La2SnSe5
Energy gap: 1.65 eV

RhSn2
Energy gap: 0 eV

TlGaSnSe4
Energy gap: 1.95 eV

Sn2P2Se6
Energy gap: 1.73 eV